Reported measurements

(N2H6)3Zr2F14 by measurement -> unit cell a = 5.67 Å, b = 10.984 Å, c = 10.601 Å
NaYF4 (Fm-3m, β, fluorite structure) by measurement -> unit cell a = 5.45 Å
DyO(OH) (monoclinic) by measurement -> unit cell a = 5.98 Å, b = 3.64 Å, c = 4.29 Å
LiNi(H2O)2(BP2O8)(H2O) (hexagonal) by measurement -> unit cell a = 9.336 Å, c = 15.75 Å
KCl (298 K) by measurement -> unit cell a = 6.3 Å
(PbS)1.14(NbS2)2 (PbS (Q) subcell of misfit layer compound) by measurement -> unit cell a = 5.829 Å, b = 5.775 Å, c = 35.861 Å
AgZn2InTe4 (F-43m, sphalerite) by measurement -> unit cell a = 6.253 Å
TbMnO3 (GdFeO3 type perovskite) by measurement -> unit cell a = 5.302 Å, b = 5.856 Å, c = 7.4 Å
AlF3 (rhombohedral, hexagonal axes) by measurement -> unit cell c = 12.447 Å
Pb(Ni0.3333Sb0.6667)0.03(Zr0.52Ti0.48)0.97O3 (powder, tetragonal perovskite, calcined powder, coexisting rhombohedral phase) by measurement -> unit cell a = 4.034 Å, c = 4.116 Å
BaZrO3 (Pm-3m, cubic perovskite) by measurement -> unit cell a = 4.199 Å
(NH4)2NbOCl5 (cubic) by measurement -> unit cell a = 9.95 Å
NiMnO3 (R-3, ilmenite, 298 K) by measurement -> unit cell a = 4.901 Å
MnSO4(H2O) (kieserite type) by measurement -> unit cell c = 7.764 Å
AgGa0.2In0.8Se2 (chalcopyrite) by measurement -> unit cell a = 6.076 Å, c = 11.533 Å
Pd5Al4Ge (P213, B20) by measurement -> unit cell a = 4.87 Å
Sr(In0.5U0.5)O3 ((NH4)3FeF6 type) by measurement -> unit cell a = 8.33 Å
La2O3 (P63/mmc, hexagonal) by measurement -> unit cell a = 3.937 Å, c = 6.13 Å
InPu3 (Pm-3m, ordered Cu3Au type) by measurement -> unit cell a = 4.702 Å
Co3S4 (Fd-3m, linnaeite) by measurement -> unit cell a = 9.404 Å
TlTe (body-centred tetragonal) by measurement -> unit cell a = 12.95 Å, c = 6.18 Å
CoIn1.7Cr0.3S4 (Fd-3m, spinel) by measurement -> unit cell a = 10.605 Å
LiPd2Sn (cubic) by measurement -> unit cell a = 6.26 Å
Na (P63/mmc, α (hcp), below -233 °C) by measurement -> unit cell a = 3.767 Å, c = 6.154 Å
Cl (orthorhombic) by measurement -> unit cell a = 6.22 Å
HfS3 (ZrSe3 type) by measurement -> unit cell a = 5.092 Å, b = 3.595 Å, c = 8.967 Å
(NH4)2SrFe(NO2)6 (J2_1 or related type) by measurement -> unit cell a = 10.36 Å
Ca2B5O9Cl(H2O) (hilgardite-4M) by measurement -> unit cell a = 11.438 Å, b = 11.318 Å, c = 6.318 Å
CaZn2P2 (P-3m1, CaAl2Si2 type) by measurement -> unit cell a = 4.038 Å, c = 6.836 Å
V (Im-3m, bcc, 298 K) by measurement -> unit cell a = 3.023 Å
Te (P3121, A8 (Se type)) by measurement -> unit cell a = 4.45 Å, c = 5.92 Å
Na6(AlO2)6(SiO2)30(H2O)24 (clinoptilolite) by measurement -> unit cell a = 7.41 Å, b = 17.89 Å, c = 15.85 Å